Experimental results

According to lab measurements, NaH3(SeO3)2 (x perpendicular to b' and c', y = b', 193 K) has a piezoelectric coefficient d13 of -6 pC/N.
According to lab measurements, BaMgF4 (isothermal, 293 K) has a piezoelectric coefficient d13 of -4.2 pC/N.